{"formula": "Y70Al30 (amorphous)", "source": "lab-measured", "resistivity [μΩ cm]": 260}